Experimental results

[measured] Ru0.46Zr0.54 (Pm-3m, film, B2 (CsCl type), as-deposited by cosputtering at 400 C, RuZr phase dominant, 1.2 nm composition modulation, nanoindentation, 298 K): Young's modulus = 172 GPa